## CaMgAsO4F (Cc, at 589 nm, tilasite, middle principal value)
Experimental results
refractive index: 1.7

## Be3Al2Si6O18 (at 589 nm, beryl, aquamarine variety, along c)
Experimental results
refractive index: 1.6

## Al2SiO4F2 (at 589 nm, topaz, colourless, pegmatitic, middle principal value)
Experimental results
refractive index: 1.6

## GaN (P63mc, wurtzite, near the band gap energy, 298 K)
Experimental results
refractive index: 2.5

## PbCO3 (Pnma, at 512.9 nm, cerussite, least principal value)
Experimental results
refractive index: 1.8

## Fe4(PO4)3(OH)3(H2O)5 (at 589 nm, tinticite, average index)
Experimental results
refractive index: 1.7

## As2S3 (amorphous, at 10000 nm)
Experimental results
refractive index: 2.4

## CaMg(UO2)(CO3)3(H2O)12 (P21/m, at 589 nm, swartzite, least principal value)
Experimental results
refractive index: 1.5

## LiNbO3 (typical value, along c)
Experimental results
refractive index: 2.2

## NaSi11O20.5(OH)4(H2O)3 (at 589 nm, kenyaite)
Experimental results
refractive index: 1.5

## Mn3(AsO4)2(H2O)4 (at 589 nm, greatest principal value)
Experimental results
refractive index: 1.7

## CaF2 (Fm-3m, at 435.83 nm, fluorite)
Experimental results
refractive index: 1.4

## K2GeF6 (at 589 nm, least principal value)
Experimental results
refractive index: 1.4

## Al2O3 (sapphire, infrared, near transmission peak)
Experimental results
refractive index: 1.7

## Sb2S3 (Pnma, at 589 nm, stibnite, larger of two measured principal indices)
Experimental results
refractive index: 5.1

## CaSO4 (at 589 nm, least principal value, 298 K)
Experimental results
refractive index: 1.6

## Ce2S3 (polycrystal, little dispersion between 1 and 13 um; cast, sulfurized red insulating form)
Experimental results
refractive index: 2.5

## SnO2 (film, at 300 nm, hydrolysis-deposited, approximate value)
Experimental results
refractive index: 2.2

## NaBi(MoO4)2 (I41/a, at 404.6 nm, scheelite type, along c)
Experimental results
refractive index: 2.3

## Fe2Al4Si2O10(OH)4 (C2/c, at 589 nm, chloritoid, middle principal value)
Experimental results
refractive index: 1.7

## Al (at 632.8 nm, 298 K)
Experimental results
refractive index: 1.4

## NaBeSi3O7(OH) (Pnma, at 589 nm, epididymite, optically positive sample, greatest principal value)
Experimental results
refractive index: 1.5

## As2O3 (at 589 nm, least principal value)
Experimental results
refractive index: 1.9

## As8S9 (C2/c, at 589 nm, alacranite, greatest principal value)
Experimental results
refractive index: 2.5

## GeS2 (amorphous, film, at 632.8 nm, before light exposure, film under 100 nm thick)
Experimental results
refractive index: 2.1

## PbF2 (at 11000 nm)
Experimental results
refractive index: 1.6

## MgAl2(PO4)2(OH)2(H2O)8 (at 589 nm, gordonite)
Experimental results
refractive index: 1.5

## LiHF2 (at 589 nm, middle principal value)
Experimental results
refractive index: 1.3

## AlAs (F-43m, zincblende, 300 K)
Experimental results
refractive index: 3.1

## Gd2(MoO4)3 (at 632.8 nm, along c)
Experimental results
refractive index: 1.9

## NaPO3 (at 589 nm, α, made by dehydrating NaH2PO4 dihydrate, least principal value)
Experimental results
refractive index: 1.5

## Mg2SiO4 (at 589 nm, forsterite, natural, low-iron sample, least principal value)
Experimental results
refractive index: 1.6